Experimental results

Researchers measured CaB2O4 (III, mean over BO4 tetrahedra, for B-O) and found that its bond length is 1.48 Å.
Researchers measured C (amorphous, film, ta-C, tetrahedral amorphous carbon, sp3 fraction above 80%, for C-C) and found that its bond length is 1.53 Å.
When NdO (Fm-3m, NaCl type (B1), for Nd-O) is measured, the bond length is 2.51 Å.
When Ba2EuIrO6 (P63/mmc, 6-layer perovskite, Eu2 site, isolated EuO6 octahedra, for Eu-O) is measured, the bond length is 2.219 Å.
Researchers measured NaBr (rock salt, for Na-Br) and found that its bond length is 2.98 Å.
When HfTe5 (Cmcm, Te(II) site, for Hf-Te) is measured, the bond length is 2.944 Å.
Researchers measured MnK2(SO4)2(H2O)4 (manganese-leonite, Mn(2) site, to water O, for Mn-O) and found that its bond length is 2.193 Å.
When Ce2S3 (Th3P4 type, for Ce-S) is measured, the bond length is 2.978 Å.
When PbZrF6 (β-BaZrF6 type, B-site F of ZrF8 dodecahedron, for Zr-F) is measured, the bond length is 2 Å.
When Tb (cph, for Tb-Tb) is measured, the bond length is 3.53 Å.
Researchers measured Ba(N3)2 (P21/m, mean within first azide group, N(1) centre, for N-N) and found that its bond length is 1.19 Å.
Researchers measured Sb (within layer, for Sb-Sb) and found that its bond length is 2.9 Å.
Researchers measured KF (for K-F, 298 K) and found that its bond length is 2.665 Å.
Researchers measured Ni2SiO4 (Fd-3m, spinel, mean of 4 bonds, T site, for Si-O) and found that its bond length is 1.66 Å.
Researchers measured CrI2 (Cmc21, CrI2(II), orthorhombic, for Cr-I) and found that its bond length is 2.72 Å.
Researchers measured Mg2Al2SiO5(OH)4 (amesite, mean of four bonds, tetrahedral Al site T2, for Al-O) and found that its bond length is 1.729 Å.